Laboratory data

compound & method & unit cell \\
\hline
MnO2 (α, tP6) & experiment & a = 4.4 Å \\
Mo2C (β, hexagonal) & experiment & a = 2.994 Å \\
AcH2 (Fm-3m, fluorite) & experiment & a = 5.67 Å \\
Ca10(PO4)6(OH)0.5O0.75 (apatite, approximate composition, about three-quarters dehydroxylated) & experiment & a = 9.402 Å, c = 6.888 Å \\
Nd0.65Y0.35MnO3 (polycrystal, orthorhombic perovskite, Pbnm, prepared in air, 300 K) & experiment & a = 5.354 Å, b = 5.832 Å, c = 7.477 Å \\
K2SO4 (P63mc, hexagonal, high-temperature phase above 583 C) & experiment & a = 5.897 Å, c = 8.083 Å \\
Mg2SiO4 (forsterite) & experiment & a = 4.77 Å, b = 10.26 Å, c = 5.99 Å \\
K3H(H2P2O7)2 & experiment & a = 17.19 Å, b = 8.975 Å, c = 10.921 Å \\
YBa2Cu3O7 (film, orthorhombic, on (100) MgO) & experiment & a = 3.82 Å, c = 11.69 Å \\
Ag3Pb2Sb3S8 (diaphorite, monoclinic) & experiment & c = 5.901 Å \\
ThP (Fm-3m, NaCl type) & experiment & a = 5.818 Å \\
Gd2Co7B3 (P6/mmm, 298 K) & experiment & c = 12.94 Å \\